When CeCoGe3 (I4mm, BaNiSn3 type) is measured, the unit cell is c = 9.835 Å. When InNi2 (P63/mmc, Ni2In type, β form) is measured, the unit cell is a = 4.179 Å, c = 5.131 Å. When Pu (δ', face-centred tetragonal, face-centred tetragonal cell, 738 K) is measured, the unit cell is a = 4.701 Å, c = 4.489 Å. When Ca4Mg(AsB6O11(OH)6)2(H2O)14 (teruggite) is measured, the unit cell is a = 15.675 Å, b = 19.92 Å, c = 6.255 Å.